Measured properties

Experiment gives As (300 K) a linear thermal expansion coefficient of 15.5 10⁻⁶/K.
Experiment gives GaN (P63mc, wurtzite, in the basal plane) a linear thermal expansion coefficient of 5.6 10⁻⁶/K.
Experiment gives ThO2 (273 to 2000 K) a linear thermal expansion coefficient of 9.97 10⁻⁶/K.
Experiments find that Al6Si2O13 (ceramic, mullite, not stated whether mean up to T, 1273 K) has a linear thermal expansion coefficient of 4.5 10⁻⁶/K.
Experiment gives MgAl2O4 (Fd-3m, spinel, 298 to 473 K) a linear thermal expansion coefficient of 5.6 10⁻⁶/K.
Experiments find that WB (tetragonal) has a linear thermal expansion coefficient of 6.9 10⁻⁶/K.
Experiments find that HgS (cinnabar, in the basal plane, 298 K) has a linear thermal expansion coefficient of 17.78 10⁻⁶/K.
Experiment gives SrZrO3 (perovskite, along c, 973 to 1123 K) a linear thermal expansion coefficient of 8.2 10⁻⁶/K.
Experiment gives B2O3 (amorphous) a linear thermal expansion coefficient of 14.4 10⁻⁶/K.
Experiments find that Pr2NiO4 (I4/mmm, Ruddlesden-Popper, tetragonal, oxygen-excess, 673 to 1273 K) has a linear thermal expansion coefficient of 13.4 10⁻⁶/K.
Experiment gives Tm (approximate, in the basal plane, 293 K) a linear thermal expansion coefficient of 9 10⁻⁶/K.
Experiment gives LiCl (100 to 600 K) a linear thermal expansion coefficient of 44.9 10⁻⁶/K.
Experiment gives ThO2 a linear thermal expansion coefficient of 11 10⁻⁶/K.
Experiment gives Al2O3 (ceramic, substrate ceramic) a linear thermal expansion coefficient of 6.4 10⁻⁶/K.
Experiments find that Sb (hexagonal, 273 to 373 K) has a linear thermal expansion coefficient of 10.5 10⁻⁶/K.
Experiment gives Er (in the basal plane, 400 K) a linear thermal expansion coefficient of 6.6 10⁻⁶/K.
Experiment gives H2O (ice, 263 to 273 K) a linear thermal expansion coefficient of 50.7 10⁻⁶/K.
Experiments find that Co (P63/mmc, hcp, 293 K) has a linear thermal expansion coefficient of 13.8 10⁻⁶/K.
Experiments find that GaAs has a linear thermal expansion coefficient of 5.87 10⁻⁶/K.
Experiment gives In3Yb (400 K) a linear thermal expansion coefficient of 30.1 10⁻⁶/K.
Experiment gives SrTiO3 a linear thermal expansion coefficient of 9 10⁻⁶/K.
Experiment gives Be (813 K) a linear thermal expansion coefficient of 20.3 10⁻⁶/K.
Experiments find that C (Fd-3m, diamond, 1400 K) has a linear thermal expansion coefficient of 5.1 10⁻⁶/K.
Experiment gives Si4Al2O2N6 (ceramic, β) a linear thermal expansion coefficient of 4.1 10⁻⁶/K.